Values from experiment

formula	Vickers hardness (experimental) [kgf/mm²]
TaSi2 (hexagonal, microhardness, 50 g load)	1560
Al2O3 (ceramic, 0.1 kgf load, >99% Al2O3)	1900
VC (fcc, 50 g load)	2100
LiF (load 0.02 N, 10 s)	122.7
Nb2C (hexagonal, Fe2N type)	2123
Ag3Hg2 (Cmcm, paraschachnerite, 100 g load)	87
Sr	14
Ca0.07Ba0.23Co3.95Ni0.05Sb12 (Im-3, polycrystal, skutterudite, 1 N load, 96% dense, 298 K)	495
MoNbTaTiV (Im-3m, bcc)	443
Ag3CuS2 (I41/amd, jalpaite, 100 g load)	29
Ru (hcp, annealed, typical value, 298 K)	400
Bi12GeO20 ((100) face)	372
Si3N4 (ceramic, density 3.26 g/cc)	1500
Ti (polycrystal, α, commercially pure, selective laser melted, 100 g load, plane perpendicular to build direction)	213.4
Al0.65Ti0.35N (film, 50 g load, arc-evaporated coating on cemented carbide, 298 K)	3170
Rh0.196Ni0.804 (polycrystal, annealed at 1000 C, 70 wt% Ni)	140
W (polycrystal, HV0.2, spark plasma sintered, 95.44% dense)	469
Rh (Fm-3m, fcc, annealed)	120
VC (cubic)	2900
Ba0.075Sr0.025Yb0.1Co4Sb12 (Im-3, polycrystal, filled skutterudite, 99.4% dense, ball milled and hot pressed, 298 K)	562
Ni78Si8B14 (amorphous, approximate value, HV 10)	850
HfN (cubic)	1640
Pr (hexagonal)	43
Cu0.8Ag1.2S (mckinstryite)	60